Values from experiment

AlSb (F-43m, at 750 nm, zinc blende, close to bandgap wavelength) by measurement -> refractive index 3.7
Pb2(UO2)3(AsO4)2(OH)4(H2O)5 (P21/m, at 589 nm, hügelite, greatest principal value) by measurement -> refractive index 1.9
KAl3Si3O10(OH)2 (at 589 nm, muscovite, coarsely lamellar natural muscovite, least principal value) by measurement -> refractive index 1.6
NaK3FeCl6 (at 671 nm, rinneite, in the basal plane) by measurement -> refractive index 1.6
NH4H2AsO4 (at 1000 nm, along c) by measurement -> refractive index 1.5
InP (at the band-gap energy) by measurement -> refractive index 3.5
KAl3Si3O10(OH)2 (at 589 nm, muscovite, middle principal value) by measurement -> refractive index 1.6
KI by measurement -> refractive index 1.7